Reported measurements

MgFe2O4 (maohokite, CaFe2O4 type, natural mineral, ideal formula) | lab-measured | unit cell a = 8.91 Å, b = 9.94 Å, c = 2.98 Å